Researchers measured SnO2 and found that its bulk plasmon energy is 18 eV.
When In is measured, the bulk plasmon energy is 11.3 eV.